Values from experiment

In the laboratory, GaAs (infrared Abbe number for 8-12 micron band) shows a Abbe number of 110.

According to lab measurements, SiO2 (amorphous, fused quartz) has a Abbe number of 67.8.

In the laboratory, KH2PO4 (tetragonal, in the basal plane) shows a Abbe number of 57.

In the laboratory, CdF2 (Fm-3m, fluorite) shows a Abbe number of 61.

According to lab measurements, ZnS (infrared, for 3-5 um band, not visible) has a Abbe number of 109.3.

In the laboratory, CaF2 (Fm-3m, fluorite) shows a Abbe number of 94.984.

In the laboratory, SiO2 (amorphous, fused silica) shows a Abbe number of 68.

According to lab measurements, TeO2 (amorphous, e line) has a Abbe number of 20.

In the laboratory, MgF2 (tetragonal, in the basal plane) shows a Abbe number of 108.

According to lab measurements, KI has a Abbe number of 23.4.

According to lab measurements, Zn(PO3)2 (amorphous, glass, e-line Abbe number) has a Abbe number of 62.

According to lab measurements, CaF2 (for 3-5 um infrared band, not visible) has a Abbe number of 22.

According to lab measurements, SiO2 (amorphous, electromelted quartz (type I)) has a Abbe number of 67.8.

In the laboratory, ZnS (infrared Abbe number, 3-5 um band) shows a Abbe number of 109.3.

According to lab measurements, SiO2 (amorphous, vitreous silica) has a Abbe number of 67.8.